Experimental results

Q: What zone-centre LO phonon has been measured for InAs (F-43m, zincblende)?
A: 30.6 meV.